When Pt (film, at 550 nm, indicative, varies with preparation) is measured, the extinction coefficient is 3.715.
When Be (at 206.6 nm, 298 K) is measured, the extinction coefficient is 2.64.
Researchers measured WSi2 (I4/mmm, at 400 nm, C11b, along c) and found that its extinction coefficient is 3.714.
When Au ((110) face, at 1240 nm, electropolished) is measured, the extinction coefficient is 8.03.